Reported measurements

[measured] GaAs (at 200 nm, 300 K): refractive index = 1.4
[measured] ZrO2 (film, at 550 nm): refractive index = 2.2
[measured] Y3Al5O12 (at 1000 nm, Nd-doped, about 1e20 per cm3): refractive index = 1.8
[measured] LiB3O5 (at 355 nm, middle principal value, 293 K): refractive index = 1.6
[measured] Al2O3 (at 3000 nm, crystalline): refractive index = 1.7
[measured] CaAl2O4 (at 589 nm): refractive index = 1.6
[measured] ZnGa2O4 (Fd-3m, at 800 nm, spinel): refractive index = 1.9
[measured] Si (amorphous, film, at 1550 nm, hydrogenated): refractive index = 3.6